Measurements on InAs (F-43m, zincblende, magnitude only) yield a piezoelectric coefficient e14 of 0.045 C/m². By experiment, one obtains for GaAs (cubic) a piezoelectric coefficient e14 of 0.154 C/m². Measurements on InSb yield a piezoelectric coefficient e14 of 0.071 C/m². By experiment, one obtains for InAs (F-43m, zincblende) a piezoelectric coefficient e14 of -0.045 C/m². Measurements on GaAs (cubic, magnitude only) yield a piezoelectric coefficient e14 of 0.16 C/m². Measurements on InP (F-43m, sphalerite) yield a piezoelectric coefficient e14 of 0.035 C/m². By experiment, one obtains for InSb (F-43m, zincblende) a piezoelectric coefficient e14 of -0.071 C/m². Measurements on GaSb yield a piezoelectric coefficient e14 of -0.13 C/m².